Experimental results

Experiments find that Nd0.5Ca0.3Sr0.2MnO3 (low temperature, high-field data extrapolated to zero field) has a saturation moment per atom of 0.46 μB. Experiments find that Zn0.7Ni0.3Fe2O4 (Fd-3m, spinel, low temperature) has a saturation moment per atom of 0.557 μB. Experiments find that Fe3Si (Fm-3m, film, D0_3, grown at 200 C, 300 K) has a saturation moment per atom of 0.975 μB. Experiment gives NiFeAlO4 (Fd-3m, spinel, annealed, fields to 9 kOe, down to 77 K) a saturation moment per atom of 0.0914 μB. Experiment gives Mg1.4Fe1.2Sn0.4O4 (Fd-3m, spinel, slowly cooled) a saturation moment per atom of 0.13 μB. Experiments find that Cr0.3Ni0.4Fe2.3O4 (Fd-3m, spinel, 10 K) has a saturation moment per atom of 0.373 μB. Experiment gives La0.7Sr0.3MnO3 (perovskite) a saturation moment per atom of 0.7 μB. Experiments find that NpMn2 (Fd-3m, cubic Laves phase (MgCu2 type)) has a saturation moment per atom of 0.13 μB. Experiment gives Ni (absolute saturation, extrapolated to 0 K) a saturation moment per atom of 0.61 μB. Experiments find that EuO (ground state) has a saturation moment per atom of 3.4 μB. Experiment gives Co0.5Ni0.5 (fcc, 298 K) a saturation moment per atom of 1.173 μB. Experiment gives Mg1.1333Fe1.8V0.0667O4 (Fd-3m, ceramic, spinel, quenched from 900 C, 0 K) a saturation moment per atom of 0.27 μB.